Measured properties

- Be (P63/mmc, hcp, 298 K): thermal conductivity (measured) 220 W/(m K)
- Ho3Ga5O12 (garnet, 300 K): thermal conductivity (measured) 6.5 W/(m K)
- Re (273 K): thermal conductivity (measured) 49 W/(m K)
- Fe3O4 (Fd-3m, inverse spinel, 293 K): thermal conductivity (measured) 6 W/(m K)